Reported measurements

composition	unit cell (lab-measured)
NaMgF3 (neighborite, perovskite type (Pcmn), 291 K)	a = 5.363 Å, b = 7.676 Å, c = 5.503 Å